{"formula": "Co0.799Ni0.201 (for Co, 1118 to 1261 K)", "source": "measured", "diffusion prefactor D0 [cm²/s]": 5.96}
{"formula": "Au0.495Cd0.505 (for Cd, 713 to 823 K)", "source": "measured", "diffusion prefactor D0 [cm²/s]": 0.78}
{"formula": "Zr (polycrystal, β, for Cr, 1153 to 1373 K)", "source": "measured", "diffusion prefactor D0 [cm²/s]": 0.0385}
{"formula": "Fe (bcc, for Fe, 1023 to 1173 K)", "source": "measured", "diffusion prefactor D0 [cm²/s]": 2.8}
{"formula": "CdS (self-diffusion, Cd-rich side, at Cd pressure of 1 atm; scales as pressure^(2/3), for Cd, 973 to 1273 K)", "source": "measured", "diffusion prefactor D0 [cm²/s]": 7.29e-05}
{"formula": "MgO (for Ba, 1501 to 1695 K)", "source": "measured", "diffusion prefactor D0 [cm²/s]": 0.042}
{"formula": "Zr (β, for Cr, 1187 to 1513 K)", "source": "measured", "diffusion prefactor D0 [cm²/s]": 0.007}
{"formula": "Ag0.06Au0.94 (198Au tracer, for Au, 991 to 1283 K)", "source": "measured", "diffusion prefactor D0 [cm²/s]": 0.09}
{"formula": "Fe (α, paramagnetic, for Fe)", "source": "measured", "diffusion prefactor D0 [cm²/s]": 2}
{"formula": "Si (intrinsic, inert ambient, for As, 1113 to 1523 K)", "source": "measured", "diffusion prefactor D0 [cm²/s]": 13}
{"formula": "Pb (chemical diffusion, 0-4 at.% Hg, for Hg, 450 to 470 K)", "source": "measured", "diffusion prefactor D0 [cm²/s]": 0.35}
{"formula": "V (for O)", "source": "measured", "diffusion prefactor D0 [cm²/s]": 0.013}
{"formula": "Fe (Fm-3m, fcc, for Fe)", "source": "measured", "diffusion prefactor D0 [cm²/s]": 0.65}
{"formula": "Co0.938Ni0.062 (polycrystal, contains 0.1-0.2% Mg, for Ni, 1483 to 1643 K)", "source": "measured", "diffusion prefactor D0 [cm²/s]": 5.4}
{"formula": "Co (chemical diffusion, dilute solute, for C, 1073 to 1673 K)", "source": "measured", "diffusion prefactor D0 [cm²/s]": 0.31}
{"formula": "Ge (self-diffusion, below 1200 K, for Ge)", "source": "measured", "diffusion prefactor D0 [cm²/s]": 87}
{"formula": "Mg2NiH4 (β, for H, 300 to 430 K)", "source": "measured", "diffusion prefactor D0 [cm²/s]": 0.00042}
{"formula": "In (trace Tl, for Tl)", "source": "measured", "diffusion prefactor D0 [cm²/s]": 0.049}
{"formula": "U (P42/mnm, polycrystal, β, for Co, 965 to 1036 K)", "source": "measured", "diffusion prefactor D0 [cm²/s]": 0.015}
{"formula": "Fe (Im-3m, α (bcc), for N)", "source": "measured", "diffusion prefactor D0 [cm²/s]": 0.008}
{"formula": "Zr (β, 0-41 at.% H, for H, 1033 to 1283 K)", "source": "measured", "diffusion prefactor D0 [cm²/s]": 0.0053}
{"formula": "Si (substitutional Ni, limited validity, for Ni, 723 to 1073 K)", "source": "measured", "diffusion prefactor D0 [cm²/s]": 0.1}
{"formula": "Zr (P63/mmc, polycrystal, α, for Ce, 923 to 1123 K)", "source": "measured", "diffusion prefactor D0 [cm²/s]": 3.5e-07}
{"formula": "Nb0.10Ti0.90 (polycrystal, for Nb, 1123 to 1573 K)", "source": "measured", "diffusion prefactor D0 [cm²/s]": 0.00058}